[measured] AlN (ceramic, commercial substrate): thermal conductivity = 170 W/(m K)
[measured] Al (Fm-3m, at the melting point): thermal conductivity = 211 W/(m K)
[measured] V (1073 K): thermal conductivity = 42 W/(m K)
[measured] CdTe (F-43m, 250 K): thermal conductivity = 8.2 W/(m K)
[measured] Mg (P63/mmc, hcp, 200 K): thermal conductivity = 159 W/(m K)
[measured] Al2O3 (ceramic, >99% Al2O3, mean of various manufacturers, 293 K): thermal conductivity = 30 W/(m K)
[measured] ZnS (293 K): thermal conductivity = 27 W/(m K)
[measured] Na (at 0 or 20 °C): thermal conductivity = 138 W/(m K)